Measured properties

K3C60 (powder, onset, nominal composition, C60 grown from CS2) was studied experimentally, and its superconducting temperature equals 18.5 K.

PbGd0.2Mo6S8 (Chevrel) was studied experimentally, and its superconducting temperature equals 14.8 K.

As measured, Bi2Sr2CuO6 (Cmmm, highest Tc, O6+delta) is found to have a superconducting temperature of 9 K.

InTe (Fm-3m, NaCl type, high-pressure phase, approximate) was studied experimentally, and its superconducting temperature equals 3.5 K.